Experimental results

Experiments find that (NH4)2PtCl6 (cubic, for Pt-Cl) has a bond length of 2.36 Å.
Experiment gives Cs2UNb6Cl15O3 (mean, inner Cl ligand, for Nb-Cl) a bond length of 2.468 Å.
Experiment gives K2Mn(SO4)2(H2O)4 (manganese-leonite, water H2O(1), second H, for O-H) a bond length of 0.995 Å.
Experiments find that IrSb3 (Im-3, skutterudite, longer edge of anion ring, for Sb-Sb, 298 K) has a bond length of 2.95 Å.
Experiments find that KMgF3 (12-coordinated K site, for K-F) has a bond length of 2.809 Å.
Experiment gives FeSi2 (tP3, defect CsCl type, for Fe-Si) a bond length of 2.3 Å.
Experiment gives HfAl2 (P63/mmc, C14, for Hf-Hf) a bond length of 3.217 Å.
Experiments find that Zr (α (hcp), for Zr-Zr) has a bond length of 3.166 Å.
Experiment gives NH4HgCl3 (for Hg-Cl) a bond length of 2.34 Å.
Experiments find that RhBi2 (P21/c, α, arsenopyrite type, anion-anion bond, for Bi-Bi, 298 K) has a bond length of 3 Å.
Experiments find that Co2Ge4Tb3 (C2/m, for Tb-Ge) has a bond length of 2.975 Å.
Experiments find that K4Nb6Cl18 (mean within Nb6 octahedral cluster, for Nb-Nb) has a bond length of 2.92 Å.
Experiments find that FeCO3 (R-3c, siderite, for Fe-O) has a bond length of 2.141 Å.
Experiment gives TlSbSe2 (film, oP8, for Tl-Se) a bond length of 2.74 Å.
Experiments find that Tb (P63/mmc, hcp, for Tb-Tb) has a bond length of 3.53 Å.
Experiments find that LuC2 (tetragonal, within C2 pair, for C-C) has a bond length of 1.276 Å.
Experiments find that LiBH4 (orthorhombic, for Li-B) has a bond length of 2.47 Å.
Experiment gives MnGeO3 (Pbca, orthopyroxene (enstatite type), mean distance, for Ge-O) a bond length of 1.75 Å.
Experiments find that HIO3 (α, short bonds, for I-O) has a bond length of 1.83 Å.
Experiment gives CrNbSi (P-62m, Fe2P type, for Cr-Si) a bond length of 2.34 Å.
Experiment gives Fe90Zr10 (amorphous, for Fe-Fe, 298 K) a bond length of 2.42 Å.
Experiments find that Be4TeO7 (F-43m, powder, cubic, shorter of two Be-O distances, for Be-O) has a bond length of 1.61 Å.
Experiments find that MoO2 (short metal-metal bond, for Mo-Mo) has a bond length of 2.5 Å.
Experiment gives Mg2TiO4 (Fd-3m, spinel, for Mg-O) a bond length of 2 Å.
Experiments find that In2Te3 (sphalerite type, for In-Te) has a bond length of 2.64 Å.
Experiments find that Cs3Nb2Br9 (metal-metal double bond in Nb2X9 dimer, for Nb-Nb) has a bond length of 2.77 Å.
Experiment gives Al5BO9 (mean over AlO4 tetrahedron, for Al-O, 873 K) a bond length of 1.752 Å.
Experiments find that Np(NpO2)2(SeO3)3 (Np(2) neptunyl bond, for Np-O) has a bond length of 1.901 Å.
Experiment gives P4S3 (for P-P) a bond length of 2.24 Å.
Experiment gives TlCl (Pm-3m, CsCl type, for Tl-Cl) a bond length of 3.327 Å.
Experiments find that Rb2Pt(CN)4(FHF)0.40 (I4/mcm, for Pt-Pt) has a bond length of 2.798 Å.
Experiment gives IrB1.35 (mC19, for Ir-Ir) a bond length of 2.66 Å.